Laboratory data

Experiments find that LaMgAl11O19 (hexaaluminate, 293 to 1273 K) has a linear thermal expansion coefficient of 10.1 10⁻⁶/K.

Experiment gives NaCl (100 to 600 K) a linear thermal expansion coefficient of 40.7 10⁻⁶/K.